Measured properties

In the laboratory, CaCO3 (aragonite, along b, 273 to 373 K) shows a linear thermal expansion coefficient of 16 10⁻⁶/K.
According to lab measurements, Al2SiO4F2 (topaz, along b, 273 K) has a linear thermal expansion coefficient of 3.47 10⁻⁶/K.
In the laboratory, Al2O3 (ceramic, 99% alumina, typical engineering value) shows a linear thermal expansion coefficient of 8 10⁻⁶/K.
In the laboratory, MgO (mean linear coefficient, 273 to 1273 K) shows a linear thermal expansion coefficient of 13.5 10⁻⁶/K.